Measured properties

When SrF2 (Fm-3m, fluorite, isothermal modulus, 295 K) is measured, the pressure derivative of the bulk modulus is 4.79. When FeO (isothermal, 298 K) is measured, the pressure derivative of the bulk modulus is 3.4. When SiO2 (amorphous, adiabatic) is measured, the pressure derivative of the bulk modulus is -6. When ZnO (P63mc, wurtzite) is measured, the pressure derivative of the bulk modulus is 4.78. When (NO)NO3 (Pna21, ionic nitrosonium nitrate, orthorhombic, Vinet fit, 298 K) is measured, the pressure derivative of the bulk modulus is 3.52. Researchers measured NaCl (298 K) and found that its pressure derivative of the bulk modulus is 5.34. Researchers measured Li and found that its pressure derivative of the bulk modulus is 3.3. When NH4Cl (solid) is measured, the pressure derivative of the bulk modulus is 5.3. Researchers measured Fe3Al2Si3O12 (Ia-3d, almandine) and found that its pressure derivative of the bulk modulus is 5.6. When Al2O3 (R-3c, corundum, adiabatic bulk modulus, isothermal pressure derivative) is measured, the pressure derivative of the bulk modulus is 3.98. Researchers measured Mg (P63/mmc, polycrystal, hcp) and found that its pressure derivative of the bulk modulus is 3.9. Researchers measured NiFe2O4 (polycrystal, isothermal derivative of adiabatic modulus, 298 K) and found that its pressure derivative of the bulk modulus is 4.53. When RbI (NaCl structure, from pressure derivatives of single-crystal elastic constants) is measured, the pressure derivative of the bulk modulus is 5.44. Researchers measured RbI (180 K) and found that its pressure derivative of the bulk modulus is 5.236. When Cd (isothermal, 298 K) is measured, the pressure derivative of the bulk modulus is 6.63. When CsI (Pm-3m, CsCl structure) is measured, the pressure derivative of the bulk modulus is 5.93. When MgO (Birch-Murnaghan fit, 300 K) is measured, the pressure derivative of the bulk modulus is 4.03. Researchers measured PbO2 (P42/mnm, rutile type) and found that its pressure derivative of the bulk modulus is 3.7. Researchers measured Mg48Si34O85(OH)62 (antigorite) and found that its pressure derivative of the bulk modulus is 6.14. Researchers measured Tl (isothermal) and found that its pressure derivative of the bulk modulus is 3.119. When TlI is measured, the pressure derivative of the bulk modulus is 5.5. Researchers measured Ne (solid) and found that its pressure derivative of the bulk modulus is 8.4. When MnTe is measured, the pressure derivative of the bulk modulus is 4.3. When Be is measured, the pressure derivative of the bulk modulus is 3.6.